[experimental] Na3CuF6 (cryolite type): unit cell = a = 5.45 Å, b = 5.67 Å, c = 7.85 Å
[experimental] Ca5(AsO4)3(OH) (P63/m, johnbaumite): unit cell = a = 9.7 Å, c = 6.93 Å